The gap in copper zinc tin selenide (Cu2ZnSnSe4) amounts to 1.0 eV. Take the gap of SnWO4 (α) to be 1.7 eV. Tin(II) chloride has a gap of 3.9 eV. What is the gap of cadmium tin phosphide (CdSnP2)? It is approximately 1.17 eV. Consider calcium stannate (CaSnO3), which has a gap of about 4.4 eV. Stannous oxide is a semiconductor with a gap of about 0.7 eV. SiSn2S4's gap is 2.0 eV. K2Ag2Sn2S6's gap is around 2.43 eV. The gap in Sr2SnSe3F2 amounts to 2.24 eV. The accepted value for the gap of BaZnSnS4 is 3.25 eV.